Reported measurements

| compound | refractive index, measured |
|---|---|
| Mn5Si2O8(OH)2 (P21/c, at 589 nm, alleghanyite, least principal value) | 1.756 |
| SiO2 (amorphous, at 404.66 nm, 1101 K) | 1.4803 |